Band gap
- Sm4GaSbS9: 2.23 eV
- Sm2O3: 5.0 eV
- KBa2SnS4Cl: 2.3 eV
- SnO: 0.7 eV
- Li2SrSnS4: 3.1 eV
- SrZnSnS4: 2.83 eV